Laboratory data

When Au is measured, the electron–phonon coupling constant is 0.13.
Researchers measured Zr0.93Rh0.07 (bcc, from measured Tc with mu* = 0.13, McMillan) and found that its electron–phonon coupling constant is 0.8.
Researchers measured Tc (empirical, from tunnelling, Tc and specific heat) and found that its electron–phonon coupling constant is 0.78.
Researchers measured Li (point-contact (transport-like) lambda, free-electron model) and found that its electron–phonon coupling constant is 0.45.
When Zn (crystalline state) is measured, the electron–phonon coupling constant is 0.43.
Researchers measured ZrNi2Ga (Heusler, Coulomb constant set to 0.13, McMillan) and found that its electron–phonon coupling constant is 0.551.